Values from experiment

TiO2 (P42/mnm, at 589 nm, rutile, synthetic, Verneuil-grown) by measurement -> birefringence 0.287
Hg2Cl2 (at 589 nm, calomel) by measurement -> birefringence 0.683
Al2O3 (R-3c, at 4.9965e+06 nm, sapphire, at 60 GHz) by measurement -> birefringence 0.3389
Zn3(PO4)2(H2O)4 (at 589 nm, hopeite, gamma minus alpha) by measurement -> birefringence 0.0115
BaTeMo2O9 (at 499654 nm, α, orthorhombic, n_y - n_x (dielectric axes), at 0.6 THz) by measurement -> birefringence 0.13
MgCO3 (R-3c, at 589 nm, magnesite) by measurement -> birefringence 0.202
SiC (P63mc, at 589 nm, 6H) by measurement -> birefringence 0.05
Mg(OH)2 (at 589 nm, brucite) by measurement -> birefringence 0.015
CaMgSiO4 (at 589 nm, monticellite) by measurement -> birefringence 0.017
Be3Al2Si6O18 (P6/mcc, at 589 nm, beryl, natural golden beryl) by measurement -> birefringence 0.005
SiO2 (tridymite) by measurement -> birefringence 0.002
SiO2 (α-quartz (high, hexagonal), 853 K) by measurement -> birefringence 0.0076
CaCO3 (at 589 nm, calcite) by measurement -> birefringence 0.172
CaCO3 (at 589 nm, aragonite) by measurement -> birefringence 0.156
FeSiO3 (at 589 nm, orthoferrosilite, natural mineral, gamma minus alpha) by measurement -> birefringence 0.022
Ca5(PO4)3F (fluorapatite) by measurement -> birefringence 0.004